| Material | Band gap (eV) |
|---|---|
| InTlSnS₄ | 1.8 |
| TlS₂ | 1.4 |